Experiment gives CuBr an electron mass of 0.28 m_e.